composition, source, unit cell
MgSiO3 (clinoenstatite), lab-measured, "a = 9.607 Å, b = 8.815 Å, c = 5.169 Å"
Cs0.25MoO3 (copper-coloured monoclinic bronze), lab-measured, "a = 6.425 Å, b = 7.543 Å, c = 8.169 Å"
"ZnTm2S4 (olivine type, along b)", lab-measured, b = 7.769 Å
"ZrC (fcc, arc-melted, 14.0 wt% C overall (excess carbon), <0.4 wt% O)", lab-measured, a = 4.699 Å
"Na12Mn7(SO4)13(H2O)15 (R-3, loeweite type, trigonal)", lab-measured, "a = 19.09 Å, c = 13.55 Å"
"InSbSe3 (α, orthorhombic)", lab-measured, a = 9.43 Å
"Cs3Yb2Br9 (R-3c, powder, Cs3Tl2Cl9 type)", lab-measured, "a = 13.52 Å, c = 19.32 Å"
"Ca3SiO5 (R3m, R)", lab-measured, "a = 7.057 Å, c = 24.974 Å"
Cd4Sb3 (β), lab-measured, "a = 8.15 Å, b = 8.16 Å, c = 11.96 Å"
BC3N (cubic), lab-measured, a = 3.586 Å
K1.52Sn2.96Bi7.52Se15, lab-measured, "a = 17.454 Å, b = 4.201 Å, c = 21.75 Å"
"InP (F-43m, zincblende, 232 K)", lab-measured, a = 5.868 Å
"Se (P3121, hexagonal)", lab-measured, "a = 4.35 Å, c = 4.95 Å"
"Se (beta, monoclinic, 298 K)", lab-measured, "a = 12.77 Å, b = 8.06 Å, c = 9.27 Å"
Ca(UO2)2Si6O15(H2O)5 (haiweeite), lab-measured, "b = 7.05 Å, c = 7.1 Å"
"LiNi0.5Co0.2Mn0.3O2 (powder, layered, hexagonal, 4.2% Ni in Li layer)", lab-measured, "a = 2.871 Å, c = 14.239 Å"
Ag1.68Sn1.25Se3.8 (monoclinic), lab-measured, "a = 7.18 Å, b = 10.55 Å, c = 6.7 Å"
Ce6Si4S17 (triclinic), lab-measured, "a = 8.958 Å, b = 10.002 Å, c = 14.265 Å"
"SmCo2B2 (I4/mmm, 298 K)", lab-measured, c = 9.671 Å
"Ce2(WO4)3 (powder, monoclinic)", lab-measured, "a = 11.51 Å, b = 11.72 Å, c = 7.82 Å"
FeOOH (feroxyhyte (δ′)), lab-measured, "a = 2.93 Å, c = 4.6 Å"
"La1.85Sr0.15Cu0.875Ni0.125O4 (I4/mmm, tetragonal K2NiF4 type, 298 K)", lab-measured, "a = 3.783 Å, c = 13.158 Å"
"UAlMn (P63/mmc, MgZn2 type (C14))", lab-measured, a = 5.251 Å
Co(NH3)5(H2O)Fe(CN)6 (S6_1), lab-measured, "a = 10.77 Å, c = 10.86 Å"
"CuFeS2 (I-42d, chalcopyrite, tetragonal α)", lab-measured, "a = 5.285 Å, c = 10.412 Å"
"CaAg2Ge2 (I4/mmm, ThCr2Si2 type)", lab-measured, "a = 4.33 Å, c = 10.93 Å"
ZrSi0.5As0.7Te0.8 (tetragonal), lab-measured, "a = 3.812 Å, c = 8.398 Å"
"(PbS)1.14NbS2 (orthorhombic misfit layer, PbS sublattice)", lab-measured, "a = 5.834 Å, b = 5.801 Å, c = 11.902 Å"
"Mn1.5PMo12O40(H2O)29 (Fd-3m, cubic, structure type B)", lab-measured, a = 23.11 Å
"TaS2 (P63/mmc, 2Ha-NbS2 type)", lab-measured, c = 12.07 Å
YCrO3 (orthorhombic Pbnm), lab-measured, "a = 5.245 Å, b = 5.518 Å, c = 7.54 Å"
"ThGeTe (powder, tetragonal)", lab-measured, "a = 4.191 Å, c = 18.22 Å"